Reported measurements

[measured] Ni51.8Ti48.2 (film, austenite): nanoindentation hardness = 4.7 GPa
[measured] CrN (film, approximate average, 6.2 um sputtered polycrystalline film on Si(001), moderate residual compressive stress, 298 K): nanoindentation hardness = 17 GPa
[measured] Ni50Mn26.25Ga23.75 (Fm-3m, austenite, individual grain of a polycrystal, along [23-1], 298 K): nanoindentation hardness = 3.4 GPa
[measured] SiC (F-43m, polycrystal, 3C, coated-particle layer deposited at 1300 C, no additions, 298 K): nanoindentation hardness = 36 GPa
[measured] Si (substrate wafer): nanoindentation hardness = 14 GPa
[measured] SiC (film, 3C, single-crystal film on Si): nanoindentation hardness = 31 GPa
[measured] SiO2 (amorphous, film, RF sputtered at 1.33 Pa on float glass, high process pressure softens film): nanoindentation hardness = 2.2 GPa
[measured] Si ((111) face, 70 uN load, about 3 nm indentation depth): nanoindentation hardness = 16 GPa
[measured] Al2O3 (amorphous, film, 70 nm film on Si, 40 nm depth): nanoindentation hardness = 13 GPa
[measured] KH2PO4 (third-harmonic (tripler) cut plane, 298 K): nanoindentation hardness = 1.3 GPa
[measured] TiN (film, patterned coating on silicon, 298 K): nanoindentation hardness = 15 GPa
[measured] BN (film, turbostratic, 700 nm film, 100 nm indent depth): nanoindentation hardness = 2 GPa
[measured] Au (contact depth 1.2 um): nanoindentation hardness = 0.43 GPa
[measured] Ni50Mn26.25Ga23.75 (Fm-3m, austenite, individual grain of a polycrystal, along [-120], 298 K): nanoindentation hardness = 3.3 GPa
[measured] Bi2Te3 (bulk): nanoindentation hardness = 1.6 GPa
[measured] Al2O3 (R-3c, sapphire): nanoindentation hardness = 36 GPa
[measured] Ni (film, evaporated, 1 um film on Si, 298 K): nanoindentation hardness = 5.2 GPa
[measured] Si ((111) face, Czochralski, 100 uN load): nanoindentation hardness = 12 GPa
[measured] Al (film, approximate, sputtered film on glass): nanoindentation hardness = 0.5 GPa
[measured] Au (deep indents at high load): nanoindentation hardness = 0.36 GPa
[measured] CrN (film, 5.2 um ion-beam-assisted film on high-speed steel, 20 g load): nanoindentation hardness = 23 GPa
[measured] ZnTe (bulk sample): nanoindentation hardness = 1.4 GPa